As measured, C (Fd-3m, diamond, 300 K) is found to have an electron affinity of 0.2 eV.
As measured, InSb (F-43m, zincblende, 300 K) is found to have an electron affinity of 4.6 eV.
Ga2O3 (film, β, printed 2D film) was studied experimentally, and its electron affinity equals 3.5 eV.
As measured, ZrO2 is found to have an electron affinity of 2.5 eV.
As measured, GaP (300 K) is found to have an electron affinity of 4 eV.
As measured, CuInSe2 ((011) face, UHV-cleaved, from work function and valence band edge) is found to have an electron affinity of 4.7 eV.
As measured, Si (300 K) is found to have an electron affinity of 4.01 eV.
As measured, C ((100) face, diamond, Mg adsorbed on oxygen-terminated surface) is found to have an electron affinity of -2 eV.
SiC (P63mc, 4H) was studied experimentally, and its electron affinity equals 3.17 eV.
As measured, Nb2O5 is found to have an electron affinity of 4.33 eV.
As measured, GaN (P63mc, wurtzite) is found to have an electron affinity of 4.2 eV.
As measured, Si (clean surface in UHV, approximate) is found to have an electron affinity of 4.2 eV.
As measured, C (diamond, hydrogen-terminated surface) is found to have an electron affinity of -1.3 eV.
As measured, Ge (n-type) is found to have an electron affinity of 4.13 eV.
As measured, GaAs (approximate value) is found to have an electron affinity of 4.07 eV.
As measured, InP (vacuum-cleaved surface) is found to have an electron affinity of 4.4 eV.
NaCl (rock salt, from lowering of Na work function at Na colloids in NaCl) was studied experimentally, and its electron affinity equals 0.5 eV.
C (Fd-3m, (110) face, diamond, oxygen-terminated surface) was studied experimentally, and its electron affinity equals 1.4 eV.
GaP ((110) face, cleaved surface, approximate preliminary value) was studied experimentally, and its electron affinity equals 3.45 eV.
As measured, C (diamond, clean surface, not hydrogen-terminated) is found to have an electron affinity of 0.35 eV.
Ga2O3 (β) was studied experimentally, and its electron affinity equals 4 eV.
HfO2 was studied experimentally, and its electron affinity equals 2.7 eV.
As measured, GaAs (before surface band bending, p-type) is found to have an electron affinity of 4.2 eV.
As measured, TiO2 is found to have an electron affinity of 4.1 eV.